[experimental] TlBr: pressure derivative of the bulk modulus = 5.4
[experimental] NaCl (isothermal, 298 K): pressure derivative of the bulk modulus = 5.85
[experimental] CaF2 (295.5 K): pressure derivative of the bulk modulus = 6.26
[experimental] Mg3Al2Si3O12 (pyrope): pressure derivative of the bulk modulus = 4.5
[experimental] SiC (F-43m, 3C): pressure derivative of the bulk modulus = 4
[experimental] NaCl (Fm-3m, isothermal): pressure derivative of the bulk modulus = 4.9
[experimental] AgCl0.787Br0.213: pressure derivative of the bulk modulus = 6.743
[experimental] SiO2 (alpha-quartz, adiabatic modulus, 298 K): pressure derivative of the bulk modulus = 6.4
[experimental] GaP: pressure derivative of the bulk modulus = 4.79
[experimental] SiO2 (coesite): pressure derivative of the bulk modulus = 1.8
[experimental] Ag: pressure derivative of the bulk modulus = 5.6
[experimental] NaCl (Fm-3m, B1, Rydberg-Vinet fit, updated ruby pressure scale, 300 K): pressure derivative of the bulk modulus = 5.29
[experimental] SiO2 (crystalline polymorph not identified): pressure derivative of the bulk modulus = 5.1
[experimental] Cd (P63/mmc, hcp, isothermal): pressure derivative of the bulk modulus = 6
[experimental] Xe (solid, 159 K): pressure derivative of the bulk modulus = 8.8
[experimental] MgO (Fm-3m, periclase (rocksalt), adiabatic, 298 K): pressure derivative of the bulk modulus = 4
[experimental] I2: pressure derivative of the bulk modulus = 6
[experimental] Fe3O4 (Fd-3m, magnetite, inverse spinel, isothermal): pressure derivative of the bulk modulus = 5.2
[experimental] NaCl (isothermal, 298 K): pressure derivative of the bulk modulus = 5.28
[experimental] Sn (tetragonal): pressure derivative of the bulk modulus = 4.9
[experimental] MgSiO3 (high-pressure clinoenstatite, uncertainty 3.0, 300 K): pressure derivative of the bulk modulus = 5.3
[experimental] Mn5Si3O12 (garnet): pressure derivative of the bulk modulus = 6.4
[experimental] NaBH4 (cubic): pressure derivative of the bulk modulus = 5
[experimental] MgH2 (AuSn2 type): pressure derivative of the bulk modulus = 3.5
[experimental] FeO (zero-pressure value from fit to data up to 96 GPa and 900 K): pressure derivative of the bulk modulus = 4.3
[experimental] Rb (298 K): pressure derivative of the bulk modulus = 3.23
[experimental] Mg2SiO4 (Pnma, forsterite, 298 K): pressure derivative of the bulk modulus = 4
[experimental] Cd: pressure derivative of the bulk modulus = 4.9
[experimental] UOSe: pressure derivative of the bulk modulus = 1.8
[experimental] Pu (ambient-pressure phase): pressure derivative of the bulk modulus = 10.5
[experimental] Os: pressure derivative of the bulk modulus = 3.4
[experimental] ZnAl2O4 (Fd-3m, gahnite, adiabatic, natural crystal): pressure derivative of the bulk modulus = 4.8